Pb (rounded value at zero pressure) | lab-measured | superconducting temperature 7 K
Pb (Fm-3m, fcc) | lab-measured | superconducting temperature 7.2 K
YBa2Cu3O7 (film, 1000 A film on SrTiO3) | lab-measured | superconducting temperature 90 K
BaFe2(As0.72P0.28)2 (film, zero resistance, analysed composition, epitaxial on MgO) | lab-measured | superconducting temperature 26 K
La (hexagonal) | lab-measured | superconducting temperature 4.9 K
Al5Nb14V5Zr31Ti45 (Im-3m, polycrystal, bcc, arc-melted, nominal composition) | lab-measured | superconducting temperature 5 K
Bi2Sr2CuO6 (polycrystal, Bi2201, tunnelling sample) | lab-measured | superconducting temperature 8.9 K
NbN | lab-measured | superconducting temperature 17 K
TlBa1.9(Ca0.95Tl0.05)2Cu3O9 (P4/mmm, Tl-1223) | lab-measured | superconducting temperature 110 K
Re3B | lab-measured | superconducting temperature 4.7 K
Ag0.24In0.22Sn0.18Sb0.14Pb0.19Te1.03 (Fm-3m, NaCl-type) | lab-measured | superconducting temperature 1.4 K
Pt0.5W0.5 | lab-measured | superconducting temperature 1.4 K